Laboratory data

By experiment, one obtains for Na2CaSiO4 (at 589 nm, 298 K) a refractive index of 1.6.